When GaP (r41, clamped, constant from 0.56 to 3.39 um) is measured, the Pockels coefficient is -1.02 pm/V.
When CdTe (at 10600 nm, r41, clamped) is measured, the Pockels coefficient is 5.3 pm/V.
Researchers measured LiNbO3 (at 632.8 nm, r22, unclamped, at 1 kHz, Li/(Li+Nb) = 49.95%) and found that its Pockels coefficient is 9.89 pm/V.
Researchers measured ZnS (component not stated; the one relevant to Pockels cells) and found that its Pockels coefficient is 2.1 pm/V.
Researchers measured LiNbO3 (at 3390 nm, trigonal 3m, r22, unclamped) and found that its Pockels coefficient is 3.1 pm/V.
Researchers measured KTa0.52Nb0.48O3 (at 514 nm, perovskite, r13 (printed as r113), 298 K) and found that its Pockels coefficient is 21 pm/V.
Researchers measured BaTiO3 (r51) and found that its Pockels coefficient is 820 pm/V.
Researchers measured LiNbO3 (r22, near-stoichiometric composition) and found that its Pockels coefficient is 9.89 pm/V.
Researchers measured KH2PO4 (at 656 nm, r63, unclamped) and found that its Pockels coefficient is -10.5 pm/V.
When BaTiO3 (tetragonal, r13, clamped, 546-633 nm) is measured, the Pockels coefficient is 8 pm/V.
Researchers measured GaP (F-43m, at 660 nm, zincblende, r41, clamped) and found that its Pockels coefficient is -0.98 pm/V.
Researchers measured CdS (at 1150 nm, r51, 298 K) and found that its Pockels coefficient is 2 pm/V.
Researchers measured LiNbO3 (at 633 nm, r22, unclamped (low frequency)) and found that its Pockels coefficient is 7 pm/V.
When LiNbO3 (at 633 nm, r222 (r22), unclamped, congruent, doped with 1.7 mol% In, 298 K) is measured, the Pockels coefficient is 4.6 pm/V.
When BeO (at 633 nm, r51, unclamped) is measured, the Pockels coefficient is 1.33 pm/V.
When CsH2AsO4 (tetragonal, r41, unclamped (low frequency)) is measured, the Pockels coefficient is 14.8 pm/V.